Reported measurements

- CuS (P63/mmc, covellite, 298 K): standard entropy (experimental) 67 J/(mol K)
- DyCl3 (C2/m, monoclinic, AlCl3 type, 298 K): standard entropy (experimental) 175 J/(mol K)